Experiments find that HgO (orthorhombic) has a unit cell of a = 6.612 Å, b = 5.52 Å, c = 3.521 Å.
Experiment gives RbTb(SO4)2(H2O)4 (powder) a unit cell of a = 6.5 Å, b = 18.86 Å, c = 8.663 Å.
Experiments find that ZrPd3 (P63/mmc, TiNi3 type) has a unit cell of a = 5.623 Å, c = 9.254 Å.
Experiment gives Tm (P63/mmc, polycrystal, hcp, 293 K) a unit cell of a = 3.537 Å, c = 5.564 Å.
Experiments find that MoB (I41/amd, α, MoB type) has a unit cell of a = 3.11 Å, c = 16.97 Å.
Experiments find that K4Nb6Cl18 has a unit cell of a = 9.97 Å, b = 16.51 Å, c = 9.47 Å.
Experiment gives NiAsS (gersdorffite) a unit cell of a = 5.719 Å.
Experiment gives LiMnPO4 (lithiophilite, olivine type) a unit cell of a = 4.749 Å, b = 10.454 Å, c = 6.106 Å.
Experiment gives La0.8Ca0.15Ag0.05MnO3 (ceramic, orthorhombic perovskite) a unit cell of a = 5.458 Å, b = 7.745 Å, c = 5.501 Å.
Experiment gives VC (fcc, 298 K) a unit cell of a = 4.182 Å.
Experiments find that InN (P63mc, wurtzite, 300 K) has a unit cell of a = 3.533 Å, c = 5.693 Å.
Experiment gives CsEuGeS4 (orthorhombic) a unit cell of a = 6.467 Å, b = 6.748 Å, c = 17.715 Å.
Experiment gives CoGeO3 (orthopyroxene) a unit cell of a = 18.77 Å, b = 8.99 Å, c = 5.35 Å.
Experiments find that SmTiO3 (GdFeO3 type, Pbnm setting) has a unit cell of a = 5.465 Å, b = 5.671 Å, c = 7.729 Å.
Experiments find that PbFe12O19 (P63/mmc, magnetoplumbite, along c) has a unit cell of c = 23.07 Å.
Experiments find that Fe (γ, cF4, high-temperature phase) has a unit cell of a = 3.647 Å.